{"formula": "FeCl3(H2O)6", "source": "measured", "magnetic order": "antiferromagnetic"}
{"formula": "Lu3Fe5O12 (amorphous)", "source": "measured", "magnetic order": "antiferromagnetic"}
{"formula": "Cu4O(SeO3)3 (monoclinic, likely helimagnetic, zero field)", "source": "measured", "magnetic order": "antiferromagnetic"}
{"formula": "FeF3 (cubic form)", "source": "measured", "magnetic order": "antiferromagnetic"}